- Se2Br2: melting point (lab-measured) 278 K
- Mg2SiO4 (Pnma, forsterite): melting point (lab-measured) 2171 K
- Cr2O3: melting point (lab-measured) 2605 K
- TeI4: melting point (lab-measured) 553.15 K
- Os (hexagonal): melting point (lab-measured) 3300 K
- W (melting point, IPTS-68 scale): melting point (lab-measured) 3660 K
- Th: melting point (lab-measured) 1999 K
- WF6 (I): melting point (lab-measured) 275.1 K
- NaAlSi3O8 (albite): melting point (lab-measured) 1378 K
- MoCl4 (β): melting point (lab-measured) 600 K
- FeCl2: melting point (lab-measured) 954 K
- HfF4: melting point (lab-measured) 1298 K
- Dy3Ga5O12: melting point (lab-measured) 2003 K
- Xe (solid, triple point): melting point (lab-measured) 161.3 K
- TlNO3: melting point (lab-measured) 483 K
- Mg2Ni: melting point (lab-measured) 1043 K